Fe (dilute impurity in iron host, for Hf) | measured | hyperfine field 63 T
Fe2O3 (hematite, natural mineral in eulysite, for Fe, 298 K) | measured | hyperfine field 51.2 T
LaFeO3 (powder, orthorhombic perovskite, for Fe, 298 K) | measured | hyperfine field 52.7 T
CuO (monoclinic, at dilute substitutional 111Cd impurity, for Cd, 10 K) | measured | hyperfine field 2.7 T
Li0.62Ti0.32Fe2.03O4 (Fd-3m, powder, spinel, B site, for Fe, 298 K) | measured | hyperfine field 49.3 T
FeF3 (R-3c, rhombohedral, for Fe, 4.2 K) | measured | hyperfine field 61.8 T
Fe2O3 (R-3c, hematite, weakly ferromagnetic phase, for Fe, 77 K) | measured | hyperfine field 53.5 T
Fe3O4 (B site, Fe(II,III), for Fe, 298 K) | measured | hyperfine field 46 T
Fe2O3 (γ (maghemite), Fe site with isomer shift 0.40 mm/s, for Fe, 77 K) | measured | hyperfine field 51 T
LaFeO3 (powder, perovskite, octahedral Fe3+ site; LaFeO3 component of a multiphase powder, for Fe, 298 K) | measured | hyperfine field 52.4 T
Fe5Si3 (η, hexagonal, high-field Fe site, for Fe, 77 K) | measured | hyperfine field 23 T
Gd3Fe28.4V0.6 (weighted average over Fe sites, for Fe, 4.2 K) | measured | hyperfine field 29.6 T
BaFe12O19 (polycrystal, M-type hexaferrite, 2a site, for Fe, 298 K) | measured | hyperfine field 50.4 T
La0.4Sr0.6Co0.2Fe0.8O3 (perovskite, Fe5+ sextet, for Fe, 77 K) | measured | hyperfine field 28 T
Fe2.15Mg0.78O4 (powder, maghemite, octahedral B site, for Fe, 20 K) | measured | hyperfine field 52.8 T
Mn (α, low temperature, for Mn) | measured | hyperfine field 9 T
Fe (α, dilute Sn impurity in Fe host, field negative, for Sn) | measured | hyperfine field 8 T
CuO (approximate value, antiferromagnetic state, for Cu, 77 K) | measured | hyperfine field 12 T
FeOOH (Pnma, goethite (α), for Fe, 300 K) | measured | hyperfine field 38.1 T
BaFe10.5Mn1.5O19 (powder, hexaferrite, 4f1 site, for Fe, 300 K) | measured | hyperfine field 47.4 T
Fe0.8Cu0.2 (bcc, average over distribution, nanocrystalline metastable alloy, for Fe, 78 K) | measured | hyperfine field 31.87 T
Pr2Fe14B (8j1 site, for Fe, 298 K) | measured | hyperfine field 29.1 T
RbFeF4 (powder, for Fe, 4.2 K) | measured | hyperfine field 53 T
HgCr2Se4 (dilute 111In(111Cd) probe at B-site (Cr site), sign-sensitive 135 degree geometry, for Cd, 77 K) | measured | hyperfine field 23.2 T